## Cu57Zr43 (amorphous)
Experimental results
Young's modulus: 74.48 GPa

## Mo (fibre, 25 um diameter, along its axis)
Experimental results
Young's modulus: 352.8 GPa

## Au (along [100])
Experimental results
Young's modulus: 41.16 GPa

## SiC (ceramic, reaction bonded, density 3210 kg/m3)
Experimental results
Young's modulus: 408 GPa